CeRu4As12
Bandgap: 0.1 eV

CeFe2Al10
Bandgap: 0.06 eV